Laboratory data

## Mg1.3Fe1.4Sn0.3O4 (Fd-3m, spinel, quenched from 900 C)
Experimental results
saturation moment per atom: 0.233 μB